Values from experiment

Experiments find that AgBr (for Ag) has a vacancy migration energy of 8.3 kcal/mol.
Experiment gives CsCl (anion vacancy, for Cl) a vacancy migration energy of 8 kcal/mol.
Experiments find that KCl (cation vacancy, for K) has a vacancy migration energy of 16 kcal/mol.
Experiments find that LiBr (cation vacancy, for Li) has a vacancy migration energy of 9 kcal/mol.
Experiment gives CsCl (for Cs) a vacancy migration energy of 14 kcal/mol.